| compound | Debye temperature [K], measured |
|---|---|
| In (low-temperature limit, calorimetric) | 108 |
| Pu (calorimetric, 298 K) | 176 |
| W (Im-3m, bcc, calorimetric) | 315 |
| Al2O3 (R-3c, α, from low-temperature specific heat, calorimetric) | 1045 |
| W (298 K) | 312 |
| Ba8In15.5Ge30.5 (type-I clathrate, calorimetric) | 203 |
| Al (calorimetric) | 400 |
| NaI (Fm-3m, NaCl structure, near 0 K, calorimetric, 0 K) | 164 |
| Li (calorimetric) | 335 |
| Li (Im-3m, b.c.c., 298 K) | 448 |
| AlN (Debye fit to Cp over wide temperature range, calorimetric) | 1000 |
| Sn (α (gray), 0 K) | 236 |
| Cr (fit where Cv is about half the Dulong-Petit value, calorimetric) | 460 |
| ThNi2.5Al2.5 (polycrystal, Haucke compound, calorimetric) | 395.8 |
| Ar (solid, calculated from measured elastic constants, elastic) | 96.6 |
| Dy (α', at 0 K, elastic) | 183 |
| La84Ga16 (amorphous, calorimetric) | 110 |
| Au (low-temperature limit, calorimetric, 1 to 5 K) | 165 |
| Au (cubic, elastic, 0 K) | 161.74 |
| KI (near 0 K, from T^3 law, calorimetric) | 132 |
| NbC (per gram-atom basis, average or preferred value, calorimetric) | 761 |
| YBa2Cu4O8 (Y-124, calorimetric) | 350 |
| Al (low-temperature value, T < theta/100, calorimetric) | 428 |
| GeO2 (amorphous, elastic) | 307 |